Measured properties

compound, source, isomer shift [mm/s]
"SnTaS2 (relative to BaSnO3, for Sn, 300 K)", experimental, 3.14
"Fe3O4 (spinel, centre shift vs Fe, tetrahedral Fe3+, for Fe, 310 K)", experimental, 0.27
"SnI4 (relative to SnO2, liquid nitrogen temperature, for Sn)", experimental, 1.45
"Na2TeO4 (vs 125I/Cu source, taking TeO2 as +0.91, for Te, 80 K)", experimental, -1.26
"EuPt2 (against Eu2O3, for Eu, 4.2 K)", experimental, -9.9
"Ca2Fe5Si8O22(OH)2 (ferroactinolite, relative to metallic Fe; Fe2+ at M2 site, for Fe, 298 K)", experimental, 1.14
"KI (129I, relative to ZnTe source, for I, 80 K)", experimental, -0.51
"Eu2(SO4)3 (relative to Eu2O3, for Eu, 298 K)", experimental, -0.58
"FeOOH (Pnma, goethite, relative to alpha-Fe, natural iron ore, for Fe, 298 K)", experimental, 0.37
"Cu2GeTe3 (relative to ZnTe, for Te, 130 K)", experimental, 0.11
"Sb (relative to Ni21Sn2B6 (Sb121) source, for Sb, 80 K)", experimental, -4.72
"EuSn (against Eu2O3, for Eu, 4.2 K)", experimental, -12
"YbCu4Al8 (against TmAl2, 170Yb, for Yb, 4.1 K)", experimental, 0.1
"AuSe (powder, β, against Pt metal source, Au(III) site, alternative nested doublet fit, minor α-AuSe and Au impurity, for Au)", experimental, 1.82
"CaTe (against 125I/Cu, for Te, 78 K)", experimental, -0.14
"Ca2.4Ce0.6Zr2Fe2.93O12 (I41/acd, tetragonal garnet, relative to alpha-Fe, tetrahedral T2 site, for Fe)", experimental, 0.195
"Ca0.2Fe1.9Mg0.1Si3.6Al0.4O10(OH)2 (smectite, against Fe metal; octahedral Fe3+, 35% of area, for Fe, 298 K)", experimental, 0.37
"Mn (dilute 197Au impurity in the host lattice, against metallic gold, for Au)", experimental, 5.08
"SbCl5 (centre shift relative to SnO2 or CaSnO3 source, source and absorber both at 80 K, for Sb, 80 K)", experimental, -3.5
"Ca4Al2Fe2O10 (powder, brownmillerite, relative to Fe foil; octahedral Fe3+, magnetic sextet, for Fe, 298 K)", experimental, 0.318
"FeSn2 (relative to SnO2, for Sn, 300 K)", experimental, 2.22
"FeS (troilite, against metallic Fe; octahedral Fe2+, for Fe, 298 K)", experimental, 0.76
"Zn2SnO4 (Fd-3m, spinel, against SnO2; octahedral Sn4+, for Sn, 298 K)", experimental, 0.24
"GdCo3FeB (2c site, relative to alpha-Fe, for Fe, 298 K)", experimental, 0.002
"Ba7CuFe6F34 (C2/m, relative to metallic iron, site 1 (8j), for Fe, 300 K)", experimental, 0.437
"FeNi (tetrataenite, relative to α-Fe at 295 K; phase in Chinga meteorite, for Fe, 295 K)", experimental, 0.016
"Be3Al2Si6O18 (P6/mcc, powder, beryl (emerald), against alpha-Fe; dilute Fe2+ impurity at Be site, natural Goiás emerald, for Fe, 298 K)", experimental, 0.95
"Pd (dilute 119Sn impurity in host metal, relative to alpha-Sn, for Sn, 298 K)", experimental, -0.64
"Zn0.99Fe0.01O (P63mc, powder, zincite, relative to alpha-Fe; as-milled, nominal composition, for Fe, 298 K)", experimental, 0.22
"SrFeO3 (cubic perovskite, relative to Cu, for Fe, 298 K)", experimental, -0.17
"FeSi2 (β, relative to alpha-Fe at room temperature; site a; milled and annealed, for Fe, 300 K)", experimental, 0.08
"GdCr(CN)6(H2O)4 (relative to 155Eu/154SmPd3 source at 12 K, for Gd, 12 K)", experimental, 0.61